## Y1.5Gd1.5Fe5O12 (Ia-3d, powder, garnet, octahedral (a) site, for Fe, 298 K)
Lab-measured results
hyperfine field: 50.1 T

## Fe2O3 (maghemite (γ), A and B sites unresolved, for Fe, 298 K)
Lab-measured results
hyperfine field: 50 T

## Ca0.5La0.5FeO2.618 (powder, perovskite, tetrahedral Fe3+, S=5/2, 17% component, for Fe)
Lab-measured results
hyperfine field: 44.2 T

## Fe2O3 (maghemite (γ), higher-field of two sextets, for Fe, 77 K)
Lab-measured results
hyperfine field: 52.8 T

## FeF3 (amorphous, mean of distribution, vapour-deposited, for Fe)
Lab-measured results
hyperfine field: 56 T

## Fe3O4 (Fd-3m, spinel, octahedral B site, for Fe, 298 K)
Lab-measured results
hyperfine field: 46 T

## MnFe2O4 (polycrystal, single unresolved sextet, for Fe, 77 K)
Lab-measured results
hyperfine field: 51 T

## UO2 (Fm-3m, fluorite, antiferromagnetic state, approximate value, for U, 1.5 K)
Lab-measured results
hyperfine field: 252 T

## Rb2FeF5 (extrapolated to 0 K, for Fe, 0 K)
Lab-measured results
hyperfine field: 43 T

## Au2Mn (for Au, 4.2 K)
Lab-measured results
hyperfine field: 159 T

## La0.33333Sr0.66667FeO3 (powder, perovskite, Fe5+ site, for Fe, 5 K)
Lab-measured results
hyperfine field: 26.5 T

## Fe5Sn3 (hexagonal, 2(d) site, second component, for Fe, 297 K)
Lab-measured results
hyperfine field: 18.5 T

## Fe0.88Si0.12 (Fe with 4 Si nearest neighbours, for Fe)
Lab-measured results
hyperfine field: 18.78 T

## Sr0.7Nd0.3Fe11.7Co0.3O19 (P63/mmc, powder, magnetoplumbite, 2a site, for Fe, 298 K)
Lab-measured results
hyperfine field: 51.5 T

## Fe (metallic iron phase in fired ceramsite, for Fe, 298 K)
Lab-measured results
hyperfine field: 33 T

## Fe2O3 (R-3c, powder, α, hematite, for Fe, 298 K)
Lab-measured results
hyperfine field: 50.4 T